{"formula": "U3O8 (corrected for diamagnetism)", "source": "experimental", "Curie-Weiss temperature [K]": -170}
{"formula": "PrCuSi (P6/mmm, AlB2 type)", "source": "experimental", "Curie-Weiss temperature [K]": 8}
{"formula": "Fe2MnSi (Fm-3m, L2_1)", "source": "experimental", "Curie-Weiss temperature [K]": 238}
{"formula": "DyCr4Al8 (I4/mmm, ThMn12 type)", "source": "experimental", "Curie-Weiss temperature [K]": -5}
{"formula": "GdAl2 (Fd-3m, C15)", "source": "experimental", "Curie-Weiss temperature [K]": 168}
{"formula": "Fe0.5409Co0.4591Cl2 (along c)", "source": "experimental", "Curie-Weiss temperature [K]": 13.31}
{"formula": "CuSO4", "source": "experimental", "Curie-Weiss temperature [K]": -67}
{"formula": "Zn0.999981Mn0.000019 (polycrystal, 19 ppm Mn, cold-rolled, fit from 2.7 K)", "source": "experimental", "Curie-Weiss temperature [K]": -1}
{"formula": "Sr2IrO4 (I41/acd)", "source": "experimental", "Curie-Weiss temperature [K]": 236}
{"formula": "Eu0.8Nd0.2O0.8N0.2 (Fm-3m, NaCl type)", "source": "experimental", "Curie-Weiss temperature [K]": 74}
{"formula": "Eu0.50Gd0.50Se (4e+21 carriers per cm³)", "source": "experimental", "Curie-Weiss temperature [K]": 24}
{"formula": "NdN (Fm-3m, NaCl type)", "source": "experimental", "Curie-Weiss temperature [K]": 20}
{"formula": "TlMnCrF6 (Fd-3m, RbNiCrF6 type)", "source": "experimental", "Curie-Weiss temperature [K]": -54.6}
{"formula": "Mn0.3NbS2 (from data above 100 K)", "source": "experimental", "Curie-Weiss temperature [K]": 58}
{"formula": "KFe(Fe(CN)6) (soluble Prussian blue, water content not determined, 200 to 300 K)", "source": "experimental", "Curie-Weiss temperature [K]": 22}
{"formula": "CrAs0.7Sb0.3", "source": "experimental", "Curie-Weiss temperature [K]": 40}
{"formula": "CsCuCl3 (fit below 418 K Jahn-Teller transition, corrected for Van Vleck paramagnetism, along c)", "source": "experimental", "Curie-Weiss temperature [K]": 8}
{"formula": "CeAu2In (Fm-3m, L2_1 (Heusler))", "source": "experimental", "Curie-Weiss temperature [K]": -15}
{"formula": "BaTbO3 (perovskite)", "source": "experimental", "Curie-Weiss temperature [K]": -36}
{"formula": "DyMnSi (P4/nmm, PbFCl type)", "source": "experimental", "Curie-Weiss temperature [K]": 30}
{"formula": "V6O11 (metallic phase above 170 K)", "source": "experimental", "Curie-Weiss temperature [K]": -33}
{"formula": "CePt4Ge12 (filled skutterudite, Curie-Weiss fit above 200 K)", "source": "experimental", "Curie-Weiss temperature [K]": -62}
{"formula": "EuS (Fm-3m, NaCl type)", "source": "experimental", "Curie-Weiss temperature [K]": 18.7}
{"formula": "CeCo2Ge2 (I4/mmm)", "source": "experimental", "Curie-Weiss temperature [K]": -152}